{"formula": "Al2O3 (R-3c, ceramic, α (corundum), 99.9% pure, 293 K)", "source": "experimental", "thermal conductivity [W/(m K)]": 39}